Experimental results

Q: What unit cell has been measured for Fe (Im-3m, bcc, crystallites in annealed Fe70Cr10B20 ribbon, above 723 K)?
A: a = 2.88 Å.

Q: What unit cell has been measured for Ca2Fe2Si5O14(OH) (babingtonite)?
A: a = 7.54 Å, b = 12.43 Å, c = 6.73 Å.

Q: What unit cell has been measured for Bi2Se3 (R-3m, powder, 298 K)?
A: c = 28.63 Å.

Q: What unit cell has been measured for Li3Fe2(PO4)3 (α, monoclinic, c unique axis)?
A: a = 8.562 Å, b = 12.005 Å, c = 8.612 Å.

Task: give the experimental result for Gd1.1Fe10Mo2 (I4/mmm, polycrystal, ThMn12 type, nominal composition, dominant phase).
Answer: unit cell a = 8.56 Å, c = 4.8 Å

Q: What unit cell has been measured for Pb6Na3Bi(PO4)6 (P63/m, apatite)?
A: a = 9.689 Å, c = 7.154 Å.

Q: What unit cell has been measured for MnTe2 (cP12)?
A: a = 6.94 Å.

Q: What unit cell has been measured for NdOCl (P4/nmm, PbFCl type, 298 K)?
A: a = 4.025 Å, c = 6.775 Å.